Measured properties

Zr (P63/mmc, α, hcp, 573 to 673 K) by measurement -> linear thermal expansion coefficient 6.9 10⁻⁶/K
CaWO4 (along c, 773 to 1073 K) by measurement -> linear thermal expansion coefficient 22 10⁻⁶/K
Al2O3 (ceramic, corundum, 99.5% alumina substrate) by measurement -> linear thermal expansion coefficient 6.8 10⁻⁶/K
Al2O3 (ceramic, with 2% Y2O3, 92.5% dense, 298 to 1873 K) by measurement -> linear thermal expansion coefficient 10 10⁻⁶/K
Ag (from fit to measured data, 300 K) by measurement -> linear thermal expansion coefficient 19 10⁻⁶/K
Y2BaCuO5 (powder, along b, 298 to 723 K) by measurement -> linear thermal expansion coefficient 11 10⁻⁶/K
La3Ga5.5Nb0.5O14 (langasite type, along c) by measurement -> linear thermal expansion coefficient 5.1 10⁻⁶/K
VO2 (P42/mnm, rutile, along c, 353 K) by measurement -> linear thermal expansion coefficient 28 10⁻⁶/K
SrB4O7 (along b) by measurement -> linear thermal expansion coefficient 9 10⁻⁶/K
Co0.969Mo0.031 (well annealed, 5 wt% Mo, provisional values, 600 K) by measurement -> linear thermal expansion coefficient 12 10⁻⁶/K
CoF2 (P42/mnm, rutile, in the basal plane, 298 K) by measurement -> linear thermal expansion coefficient 10 10⁻⁶/K
Mo (wrought, 298 K) by measurement -> linear thermal expansion coefficient 5.4 10⁻⁶/K
Al2O3 (R-3c, corundum, in the basal plane, 298 to 1273 K) by measurement -> linear thermal expansion coefficient 7.9 10⁻⁶/K
Al2O3 (continuous reinforcement fiber) by measurement -> linear thermal expansion coefficient 8.5 10⁻⁶/K
Al2O3 (ceramic, 99.5% purity, 298 to 473 K) by measurement -> linear thermal expansion coefficient 6.9 10⁻⁶/K
CaF2 (910.5 K) by measurement -> linear thermal expansion coefficient 37 10⁻⁶/K